Reported measurements

SiC (whisker) was studied experimentally, and its Young's modulus equals 400 GPa.

Li (bcc, 298 K) was studied experimentally, and its Young's modulus equals 11 GPa.

Al2O3 (ceramic, 99.5% Al2O3, 298 K) was studied experimentally, and its Young's modulus equals 372 GPa.

As measured, Al2O3 (fibre) is found to have a Young's modulus of 470 GPa.